{"formula": "CuGd3GeS7 (hexagonal)", "source": "measured", "unit cell": "c = 5.77 Å"}
{"formula": "NH4IO3 (perovskite, distorted perovskite, multiple cell)", "source": "measured", "unit cell": "b = 9.2 Å, c = 9.2 Å"}
{"formula": "Ga2S3 (F-43m, γ, disordered-vacancy zincblende type)", "source": "measured", "unit cell": "a = 5.17 Å"}
{"formula": "Cu0.57Al0.43 (ζ2, monoclinic)", "source": "measured", "unit cell": "a = 7.074 Å, b = 4.078 Å, c = 10.02 Å"}
{"formula": "B (hexagonal cell, 105 atoms)", "source": "measured", "unit cell": "a = 10.96 Å, c = 23.89 Å"}
{"formula": "RhS2 (Pa-3, C2 (pyrite type))", "source": "measured", "unit cell": "a = 5.57 Å"}
{"formula": "IrU (B-centred monoclinic cell, Z = 16)", "source": "measured", "unit cell": "a = 7.271 Å, b = 10.578 Å, c = 8.511 Å"}
{"formula": "TaS2 (P63/mmc, 4Hb)", "source": "measured", "unit cell": "a = 3.332 Å, c = 23.62 Å"}
{"formula": "Bi2S3 (bismuthinite, stibnite type)", "source": "measured", "unit cell": "a = 11.115 Å, b = 11.25 Å, c = 3.97 Å"}
{"formula": "SnO2 (P42/mnm, cassiterite)", "source": "measured", "unit cell": "a = 4.738 Å, c = 3.187 Å"}
{"formula": "RbSeH (rock-salt type (radical centres))", "source": "measured", "unit cell": "a = 7.16 Å"}
{"formula": "BCl2N3", "source": "measured", "unit cell": "a = 8.874 Å, b = 14.494 Å, c = 10.538 Å"}
{"formula": "Pr2NiB10 (298 K)", "source": "measured", "unit cell": "a = 5.619 Å, b = 11.227 Å, c = 4.192 Å"}
{"formula": "Sr3In2P4 (orthorhombic)", "source": "measured", "unit cell": "a = 16.323 Å, b = 6.828 Å, c = 4.289 Å"}
{"formula": "NiF2 (P42/mnm, rutile)", "source": "measured", "unit cell": "a = 4.65 Å, c = 3.08 Å"}
{"formula": "CsCl (bcc)", "source": "measured", "unit cell": "a = 4.12 Å"}